Experiments find that Ba8Pt3.8Si42.2 (Pm-3n, type-I clathrate, 150 to 300 K) has a linear thermal expansion coefficient of 6.99 10⁻⁶/K.
Experiment gives Si3N4 (α, 1273 K) a linear thermal expansion coefficient of 3.7 10⁻⁶/K.
Experiment gives Y5Ge3 (393 to 1173 K) a linear thermal expansion coefficient of 13 10⁻⁶/K.
Experiments find that CaB6 (Pm-3m, CaB6 type, mean value) has a linear thermal expansion coefficient of 5.64 10⁻⁶/K.